Experimental results

Measurements on Na2Fe(SO4)2(OH)(H2O)3 (sideronatrite, natural mineral sample) yield a density of 2.4 g/cm³.

Measurements on Mo (initial density of shock-compression samples) yield a density of 10 g/cm³.

Measurements on U3Si (298 K) yield a density of 15 g/cm³.

By experiment, one obtains for Hg2Ba2YCu2O7.55 (X-ray density from cell volume) a density of 7.8 g/cm³.

By experiment, one obtains for SiO2 (α-cristobalite) a density of 2.3 g/cm³.

Measurements on CdGeAs2 (I-42d, chalcopyrite) yield a density of 5.6 g/cm³.

By experiment, one obtains for Na2Al2Si3O10(H2O)2 (tetranatrolite, natural, minor Ca and K) a density of 2.3 g/cm³.

By experiment, one obtains for InSb (solid at melting point, 809 K) a density of 5.8 g/cm³.

By experiment, one obtains for NbBe12 a density of 2.9 g/cm³.

Measurements on La4Ni3O10 (Fmmm, powder, from literature cell parameters, 298 K) yield a density of 7.2 g/cm³.

By experiment, one obtains for Pd64Ni16P20 (amorphous, 298 K) a density of 10 g/cm³.

By experiment, one obtains for U0.8Pu0.2O2 (Fm-3m, fluorite, 298 K) a density of 11 g/cm³.

Measurements on Mg3N2 yield a density of 2.7 g/cm³.

Measurements on CaMgSi2O6 (C2/c, diopside) yield a density of 3.4 g/cm³.

By experiment, one obtains for Be3Al2Si6O18 (beryl, natural emerald, Cr-bearing, from specific gravity) a density of 2.7 g/cm³.

By experiment, one obtains for LiAl(MoO4)2 a density of 3.9 g/cm³.